Reported measurements

Na2In2SiS6 (monoclinic) | measured | monoclinic angle β 108.34 °
Cs4Ge2Se6 (monoclinic) | measured | monoclinic angle β 124.12 °
CuSO4(H2O)7 (boothite) | measured | monoclinic angle β 105.5 °
Tb2O2SO4 (powder) | measured | monoclinic angle β 107.27 °
Ba2YbAlO5 (monoclinic) | measured | monoclinic angle β 117.5 °
K2FeCl4(H2O)2 (douglasite) | measured | monoclinic angle β 105 °
RbVP2O7 (NaFeP2O7 (I) type) | measured | monoclinic angle β 105.74 °
Li3In2(PO4)3 (β, monoclinic high-temperature modification) | measured | monoclinic angle β 90 °
CaZn11(UO2)(CO3)3(OH)20(H2O)4 (znucalite) | measured | monoclinic angle β 101.13 °
BaPt(OH)6(H2O) (monoclinic) | measured | monoclinic angle β 108.19 °
Ni49.4Mn26.2Ga20.7Cu3.7 (polycrystal, 7M martensite, fibre after ordering anneal, as-spun composition, 298 K) | measured | monoclinic angle β 93.5 °
Mn(PO4)(H2O) (serrabrancaite) | measured | monoclinic angle β 112.29 °
Hg3Bi2S2Cl8 (monoclinic) | measured | monoclinic angle β 116.65 °
SrIrO3 (polycrystal, monoclinic distortion of hexagonal BaTiO3 structure) | measured | monoclinic angle β 93.26 °
Ti0.535Ni0.37Cu0.095 (film, monoclinic martensite) | measured | monoclinic angle β 96.96 °
Pr2(SO4)3(H2O)8 | measured | monoclinic angle β 102 °